composition	diffusion prefactor D0 (experimental) [cm²/s]
Mo0.18Ni0.82 (polycrystal, for Mo, 1223 to 1623 K)	0.45
Ti (polycrystal, β, first term (A1) of two-exponential fit, for Mn, 1203 to 1923 K)	4.3
PbSe (doped with 0.5 mol% Bi2Se3, for Pb, 773 to 1073 K)	0.045
Nb (dilute, for U, 1773 to 2273 K)	0.089
NaCl (vacancy-pair contribution, for Cl, 793 to 1018 K)	990
Zr (polycrystal, β, high-energy term of two-exponential fit, for Zr, 1173 to 2023 K)	1.34
Sn (I41/amd, β, for Sn, along c, 451 to 495 K)	8.2
Mo0.2W0.8 (polycrystal, for Mo, 2073 to 3073 K)	0.11
InAs (for Sn)	1.49e-06
Pb0.949Tl0.051 (for Pb, 480 to 596 K)	1.108
Zn (for Zn, in the basal plane)	0.18
Ge (for Ag, 900 to 1200 K)	0.044
Al0.9767Si0.002Zn0.0213 (polycrystal, for Zn, 673 to 837 K)	0.29
Ag0.833In0.167 (for Ag, 773 to 1173 K)	0.18
Ge (for Li)	0.0025
Fe (γ, for Fe)	0.65
Au (self-diffusion, 198Au tracer, for Au, 1073 to 1293 K)	0.158
Cu0.55Zn0.45 (Im-3m, polycrystal, β, A2 bcc, for Zn, 909 to 1143 K)	0.031
Cu2O (singly charged copper vacancy term of two-term fit, to be multiplied by pO2^(1/8), for Cu)	0.00037
GaAs (for Be, 700 to 1250 K)	7.3e-06
Ca (for Fe, 773 to 1073 K)	0.0027
GaAs (for S)	3700
Ge (low dopant concentration, for Ga)	40
Si (extrinsic, oxidation-enhanced, 10% O2 in N2 anneal, for P, along [111], 1273 to 1473 K)	0.00037